[measured] NiSO4(H2O)6 (P41212, retgersite, 298 K): density = 2.1 g/cm³
[measured] I (at STP): density = 4.9 g/cm³
[measured] Al2O3 (R-3c, corundum, approximate average for gem material, from specific gravity): density = 4 g/cm³
[measured] MgCl2 (R-3m, chloromagnesite, synthetic): density = 2.3 g/cm³
[measured] SrHgSnSe4 (orthorhombic, calculated from X-ray cell): density = 5.9 g/cm³
[measured] MoC (η): density = 9.2 g/cm³
[measured] (NH4)3HP2O7(H2O)1 (P-1, triclinic): density = 1.7 g/cm³
[measured] CaZn(OH)(AsO4) (P212121, austinite): density = 4.3 g/cm³
[measured] Al2O3 (R-3c, corundum, sapphire gemstone, printed as specific gravity): density = 4 g/cm³
[measured] MgSO3(H2O)6 (hexagonal, calculated from X-ray cell): density = 1.7 g/cm³
[measured] Na4B18O29(H2O)11 (given as specific gravity): density = 1.9 g/cm³
[measured] AgNO2 (298 K): density = 4.3 g/cm³
[measured] Ba4Ge2PbSe8Br2 (calculated from X-ray cell): density = 5.2 g/cm³
[measured] HfB2: density = 11 g/cm³
[measured] B4C (abrasive grade): density = 2.5 g/cm³
[measured] SiO2 (β-tridymite (hexagonal, stable 117-163 C), at the transition temperature): density = 2.2 g/cm³
[measured] CsAl(SO4)2(H2O)12 (Pa-3, cubic): density = 1.9 g/cm³
[measured] CuS (covellite, specific gravity): density = 4.7 g/cm³
[measured] H2O (hexagonal ice): density = 0.92 g/cm³
[measured] Ge (given as specific gravity, 298 K): density = 5.3 g/cm³
[measured] As (cubic, yellow): density = 2 g/cm³
[measured] Ca10(PO4)6(OH)2 (hydroxyapatite, calculated density, synthetic): density = 3.2 g/cm³
[measured] PdS2: density = 4.8 g/cm³
[measured] TiO2 (P42/mnm, rutile, 273 K): density = 4.3 g/cm³